formula & method & unit cell \\
\hline
Th3Sb4 (I-43d, Th3P4 type (D7_3)) & experiment & a = 9.372 Å \\
BaZr(BO3)2 (powder, trigonal) & experiment & a = 5.167 Å, c = 33.913 Å \\
Mn (β) & experiment & a = 6.313 Å \\
LiVO3 (monoclinic) & experiment & a = 9.542 Å, b = 8.406 Å, c = 5.874 Å \\